Reported measurements

Measurements on CoGa2O4 (at 300 nm, spinel) yield a refractive index of 2.2. By experiment, one obtains for CsI (at 420 nm, Na-activated) a refractive index of 1.8.